composition	resistivity (experimental) [μΩ cm]
Rh (residual resistivity subtracted, 160 K)	2.12
Au0.684Pd0.316 (polycrystal, 350 K)	13.45
Tm (P63/mmc, hcp, 298 K)	67.6
Pt0.927Cu0.073 (disordered solid solution)	29
Dy (along a, 298 K)	111
Ag0.297Pd0.703 (polycrystal, 293 K)	40.6
Cu (Fm-3m, fcc, 298 K)	1.7
Er (P63/mmc, hcp, 295 K)	83.3